[lab-measured] Ag2Se (orthorhombic, 373 K): unit cell = a = 4.34 Å, b = 7.084 Å, c = 7.787 Å
[lab-measured] Cu2MnSb (Fm-3m, Cu2MnAl type): unit cell = a = 6.096 Å
[lab-measured] TeTi (hP4): unit cell = a = 3.84 Å
[lab-measured] Rh2S3 (oP20): unit cell = a = 8.462 Å, b = 5.985 Å, c = 6.138 Å
[lab-measured] TaS2 (P-3m1, 1T, subcell, modified by charge density waves): unit cell = a = 3.365 Å, c = 5.853 Å
[lab-measured] ZnO (P63mc, film, wurtzite, strained sprayed film on glass, 0.05 M precursor, 298 K): unit cell = c = 5.192 Å
[lab-measured] Ba(Mn0.5Re0.5)O3 ((NH4)3FeF6 type): unit cell = a = 8.18 Å
[lab-measured] KCrO2 (powder, rhombohedral): unit cell = a = 3.022 Å, c = 17.76 Å